Experimental results

SiC (maximum, equilibrium, for Ge, 2773 K) | experimental | solid solubility 3e+20 per cm³
Si (interstitial solubility, for Ni, 1373 K) | experimental | solid solubility 5e+17 per cm³
Si (at the melting point of Si, typical value, for O) | experimental | solid solubility 1e+18 per cm³
SiC (P63mc, (0001) face, 6H, carbon face, for B, 2273 K) | experimental | solid solubility 4.8e+19 per cm³